| formula | defect level above the valence band [eV], experimental |
|---|---|
| SiC (6H, donor, for V) | 1.3 |
| GaAs (deep acceptor, for Ga antisite-Ga vacancy pair) | 0.17 |